formula, source, saturation magnetisation [T]
"Fe (commercial purity, approximate saturation induction)", measured, 2.17
"Fe (technically pure, 298 K)", measured, 2.158
"BaZnFe17O27 (W-type hexagonal ferrite, 293 K)", measured, 0.478
"Co (hcp, 298 K)", measured, 1.787
Fe2O3 (γ (maghemite)), measured, 0.547
"MgO (film, 170 nm thick, sputtered, maximum reported)", measured, 0.00716
Y3Fe5O12 (garnet), measured, 0.1785
"Ni (Fm-3m, fcc, 4.2 K)", measured, 0.665